Researchers measured NaIO3 (298 K) and found that its formation enthalpy is -481.79 kJ/mol.

Researchers measured Mg3As2 (cubic) and found that its formation enthalpy is -421 kJ/mol.

Researchers measured UTeO5 (third-law analysis using estimated entropy and heat capacity, 298 K) and found that its formation enthalpy is -1608.8 kJ/mol.

When SbBr3 (orthorhombic, 298 K) is measured, the formation enthalpy is -259.4 kJ/mol.

When KClO3 (298 K) is measured, the formation enthalpy is -392.84 kJ/mol.

Researchers measured ZnTe (298 K) and found that its formation enthalpy is -126 kJ/mol.

Researchers measured Li3N and found that its formation enthalpy is -164 kJ/mol.

When Cu2GeTe3 (298 K) is measured, the formation enthalpy is -92 kJ/mol.